{"formula": "CoGe (P213, powder, B20 (FeSi type))", "source": "experimental", "unit cell": "a = 4.631 Å"}
{"formula": "HfGeO4 (I41/a, scheelite)", "source": "experimental", "unit cell": "a = 4.849 Å"}
{"formula": "La0.8Ca0.2MnO3 (polycrystal, orthorhombic perovskite, sol-gel, sintered at 900 C for 24 h, crystallite size 25.5 nm)", "source": "experimental", "unit cell": "a = 5.465 Å, b = 7.733 Å, c = 5.492 Å"}
{"formula": "Ba0.74Na0.26B6 (cubic hexaboride)", "source": "experimental", "unit cell": "a = 4.256 Å"}
{"formula": "Na8(Al6Si6O24)(SO4)(H2O) (nosean)", "source": "experimental", "unit cell": "a = 9.084 Å"}
{"formula": "Pb2As2S5 (dufrenoysite)", "source": "experimental", "unit cell": "a = 7.9 Å, b = 25.74 Å, c = 8.37 Å"}
{"formula": "BaVO(SiO3)2 (suzukiite, natural, contains about 3.2% SrO)", "source": "experimental", "unit cell": "a = 7.089 Å, b = 15.261 Å, c = 5.364 Å"}
{"formula": "SrTiO3 (Pm-3m, powder, cubic perovskite, powder annealed at 1300 C)", "source": "experimental", "unit cell": "a = 3.906 Å"}